Values from experiment

CaAl2Si2O8 (anorthite, adiabatic, Voigt-Reuss-Hill average, 298 K) | measured | bulk modulus 84 GPa
Cu (approximate typical value) | measured | bulk modulus 140 GPa
TiC | measured | bulk modulus 242 GPa
BaO (Fm-3m, rock salt, adiabatic, Hill average of single-crystal constants, 298 K) | measured | bulk modulus 75 GPa
KCl (Fm-3m, rocksalt) | measured | bulk modulus 19 GPa
Cd (Reuss value from measured single-crystal elastic constants, 298 K) | measured | bulk modulus 44 GPa
Al (293 K) | measured | bulk modulus 73 GPa
NaCl (Fm-3m, halite) | measured | bulk modulus 23 GPa
SiO2 (P42/mnm, stishovite) | measured | bulk modulus 316 GPa
LiAlSi2O6 (spodumene, Reuss average from single-crystal elastic constants) | measured | bulk modulus 117 GPa
Ca3Fe2Si3O12 (andradite, isothermal) | measured | bulk modulus 159 GPa
Mg0.9Fe0.1SiO3 (orthorhombic perovskite, isothermal, Birch-Murnaghan fit, 298 K) | measured | bulk modulus 266 GPa